CsSnI₂Br
Band gap: 1.4 eV

antimony selenobromide
Band gap: 1.84 eV